Measured properties

BeCu (Pm-3m, CsCl type) by measurement -> unit cell a = 2.7 Å
V4O (tetragonal) by measurement -> unit cell a = 2.94 Å
LiNbO3 (hexagonal cell) by measurement -> unit cell a = 5.15 Å, c = 13.86 Å
Tb3Fe5O12 (Ia-3d, garnet) by measurement -> unit cell a = 12.45 Å
CeCo3B2 (P6/mmm, 298 K) by measurement -> unit cell c = 3.04 Å
CsSmSiS4 (orthorhombic) by measurement -> unit cell a = 6.4 Å, b = 6.73 Å, c = 17.77 Å
Ni2GeO4 (Fd-3m, spinel) by measurement -> unit cell a = 8.23 Å
Ti (Im-3m, β, bcc (W type), 1173 K) by measurement -> unit cell a = 3.31 Å
YBa2Cu2.95Al0.05O7 (ceramic, nominal O7, oxygen content not determined) by measurement -> unit cell a = 3.83 Å, b = 3.88 Å, c = 11.69 Å
MgPb2TeO6 (cubic, 350 K) by measurement -> unit cell a = 8 Å
Mg2Th (P63/mmc, C36, form stable at and below 700 C) by measurement -> unit cell a = 6.09 Å, c = 19.64 Å
DyBa2Cu3O7 (oxygen content 7-δ) by measurement -> unit cell c = 11.69 Å